formula & method & refractive index \\
\hline
PbCl2 (at 589 nm, cotunnite, natural mineral) & experiment & 2.217 \\